Laboratory data

- Al(BH4)3(NH3BH3) (α): monoclinic angle β (measured) 96.429 °